{"formula": "Fe0.61Al0.39 (Pm-3m, B2, effective enthalpy)", "source": "measured", "vacancy formation energy [eV]": 0.98}
{"formula": "Al (fcc)", "source": "measured", "vacancy formation energy [eV]": 0.66}
{"formula": "Na", "source": "measured", "vacancy formation energy [eV]": 0.35}
{"formula": "Au (approximate value)", "source": "measured", "vacancy formation energy [eV]": 1}
{"formula": "Pt (fcc)", "source": "measured", "vacancy formation energy [eV]": 1.3}
{"formula": "CoGa (Pm-3m, CsCl type (B2), formation enthalpy, vacancy on Co sublattice, for Co)", "source": "measured", "vacancy formation energy [eV]": 0.23}
{"formula": "Au (effective value, low-temperature quenches, 773 K)", "source": "measured", "vacancy formation energy [eV]": 0.92}
{"formula": "Pt (approximate)", "source": "measured", "vacancy formation energy [eV]": 1.5}